ZnSe (298 K) by measurement -> piezoelectric coefficient e14 0.049 C/m²
GaP (cubic, magnitude only) by measurement -> piezoelectric coefficient e14 0.1 C/m²
InAs (F-43m, zincblende, 300 K) by measurement -> piezoelectric coefficient e14 0.045 C/m²
SiO2 (α-quartz, left-handed quartz, 293 K) by measurement -> piezoelectric coefficient e14 -0.041 C/m²
TeO2 (paratellurite) by measurement -> piezoelectric coefficient e14 0.22 C/m²
GaP (300 K) by measurement -> piezoelectric coefficient e14 -0.1 C/m²
Bi12GeO20 (I23, 300 K) by measurement -> piezoelectric coefficient e14 0.983 C/m²
InSb (F-43m, sphalerite) by measurement -> piezoelectric coefficient e14 0.071 C/m²
ZnS (F-43m, sphalerite) by measurement -> piezoelectric coefficient e14 0.17 C/m²
SiO2 (quartz, left-hand quartz, crystal axes) by measurement -> piezoelectric coefficient e14 -0.0406 C/m²
GaSb (F-43m, zincblende, 300 K) by measurement -> piezoelectric coefficient e14 0.126 C/m²
SiO2 (quartz) by measurement -> piezoelectric coefficient e14 -0.0436 C/m²